Ag3AsSe3 (298 K) | lab-measured | formation enthalpy -101.8 kJ/mol
LuI3 (298 K) | lab-measured | formation enthalpy -548 kJ/mol
Ca3(PO4)2 (α, 298.15 K) | lab-measured | formation enthalpy -4126.3 kJ/mol
SrH2 | lab-measured | formation enthalpy -177 kJ/mol
AlNi | lab-measured | formation enthalpy -117 kJ/mol
Cd(CN)2 (298 K) | lab-measured | formation enthalpy 162 kJ/mol
SrF2 (cubic, 298 K) | lab-measured | formation enthalpy -1217.1 kJ/mol
WO2 (monoclinic, 298 K) | lab-measured | formation enthalpy -589.5 kJ/mol
MnAs (298.15 K) | lab-measured | formation enthalpy -56.9 kJ/mol
Ta2O5 (298 K) | lab-measured | formation enthalpy -2046.8 kJ/mol
LaNi2 | lab-measured | formation enthalpy -59.9 kJ/mol
CsClO4 (orthorhombic, 298 K) | lab-measured | formation enthalpy -434.6 kJ/mol
CaF2 (cubic) | lab-measured | formation enthalpy -1228 kJ/mol
Nd2(SO4)3 (298.15 K) | lab-measured | formation enthalpy -3899.5 kJ/mol
Cu(NO3)2(H2O)3 | lab-measured | formation enthalpy -1219 kJ/mol
SbBr3 (orthorhombic, 298 K) | lab-measured | formation enthalpy -259.4 kJ/mol
FeS (pyrrhotite-α, 298 K) | lab-measured | formation enthalpy -100 kJ/mol
MoCl2 | lab-measured | formation enthalpy -285 kJ/mol
CsF (298 K) | lab-measured | formation enthalpy -554.67 kJ/mol
CaSO4 (Cmcm, anhydrite, 298 K) | lab-measured | formation enthalpy -1424 kJ/mol
BiNi | lab-measured | formation enthalpy -7.8 kJ/mol
MgSiF6(H2O)6 (monoclinic) | lab-measured | formation enthalpy -4579 kJ/mol
CrN (298 K) | lab-measured | formation enthalpy -123 kJ/mol
PbMoO4 (I41/a, wulfenite, 298 K) | lab-measured | formation enthalpy -1052.3 kJ/mol
Na2HPO4 (298 K) | lab-measured | formation enthalpy -1755 kJ/mol
UO2 (298 K) | lab-measured | formation enthalpy -1085.2 kJ/mol
HgBr2 (298 K) | lab-measured | formation enthalpy -169.6 kJ/mol
MoSe1.91 (third-law evaluation of vapour pressures, 298.15 K) | lab-measured | formation enthalpy -259.2 kJ/mol
Sb2O3 (298 K) | lab-measured | formation enthalpy -705.48 kJ/mol
AgTlSe (298 K) | lab-measured | formation enthalpy -75.8 kJ/mol
SrO (298 K) | lab-measured | formation enthalpy -600 kJ/mol
Al2Se3 (hexagonal, 298 K) | lab-measured | formation enthalpy -566.9 kJ/mol